As measured, Dy2Zr2O7 (Fm-3m, ceramic, fluorite, 1073 K) is found to have a thermal conductivity of 1.34 W/(m K).

As measured, Cu (293 K) is found to have a thermal conductivity of 407 W/(m K).

Hg (rhombohedral, in the basal plane, 100 K) was studied experimentally, and its thermal conductivity equals 28.6 W/(m K).

Sb (polycrystal, electrolytic, cast, very pure, 273 K) was studied experimentally, and its thermal conductivity equals 21 W/(m K).

As measured, Pb (Fm-3m, fcc, 99.94% Pb, copper-bearing, 273 K) is found to have a thermal conductivity of 34.67 W/(m K).

C (amorphous, 600 K) was studied experimentally, and its thermal conductivity equals 2.18 W/(m K).

PbS (natural, n(300 K) = 1.48e17 cm-3, 300 K) was studied experimentally, and its thermal conductivity equals 2.6 W/(m K).

Pu (polycrystal, 273.2 K) was studied experimentally, and its thermal conductivity equals 6 W/(m K).

Mo (373 K) was studied experimentally, and its thermal conductivity equals 150 W/(m K).

As measured, Cu (1300 K) is found to have a thermal conductivity of 333.04 W/(m K).

Cr (300 K) was studied experimentally, and its thermal conductivity equals 90.4 W/(m K).

As (rhombohedral, 298 K) was studied experimentally, and its thermal conductivity equals 50 W/(m K).

As measured, InAs (undoped, 298 K) is found to have a thermal conductivity of 29 W/(m K).

Ni (373 K) was studied experimentally, and its thermal conductivity equals 90 W/(m K).

BeO (1273 K) was studied experimentally, and its thermal conductivity equals 20.3 W/(m K).

As measured, Fe (800 K) is found to have a thermal conductivity of 42 W/(m K).

As measured, Fe (ferrite) is found to have a thermal conductivity of 72.7 W/(m K).

As measured, Os (P63/mmc, hcp, 273 to 373 K) is found to have a thermal conductivity of 87.9 W/(m K).

As measured, Sn0.99Li0.01S (polycrystal, total, hot-pressed, contains nano-precipitates, 848 K) is found to have a thermal conductivity of 0.36 W/(m K).

Al2O3 (ceramic, 99.9% pure, 673 K) was studied experimentally, and its thermal conductivity equals 13 W/(m K).

As measured, InP (zincblende, 298 K) is found to have a thermal conductivity of 70 W/(m K).

TiO2 (rutile, along c, 50 K) was studied experimentally, and its thermal conductivity equals 66 W/(m K).

NaCl (300 K) was studied experimentally, and its thermal conductivity equals 6.615 W/(m K).

As measured, Ca (fcc, 298 K) is found to have a thermal conductivity of 200 W/(m K).

SiC (ceramic, α (6H with 4H and 15R), pressureless sintered with B and C additives, not fully dense, 323 K) was studied experimentally, and its thermal conductivity equals 53.6 W/(m K).

W2B5 (approximate value, 293 K) was studied experimentally, and its thermal conductivity equals 52.3 W/(m K).

HfN (typical recommended value, 373 K) was studied experimentally, and its thermal conductivity equals 20 W/(m K).

CeFe4P12 (filled skutterudite, 298 K) was studied experimentally, and its thermal conductivity equals 14 W/(m K).

Al2O3 (ceramic, 2% porosity, 100 K) was studied experimentally, and its thermal conductivity equals 133 W/(m K).

As measured, Gd3Sc2Ga3O12 (Ia-3d, garnet, undoped, 298 K) is found to have a thermal conductivity of 5.8 W/(m K).

Ti (293 K) was studied experimentally, and its thermal conductivity equals 25 W/(m K).

As measured, SiC (alpha, 100 K) is found to have a thermal conductivity of 2048 W/(m K).